The accepted value for the band gap of CuNbO3 (monoclinic) is approximately 2.0 eV.

The accepted value for the band gap of HfO2 is 5.8 eV.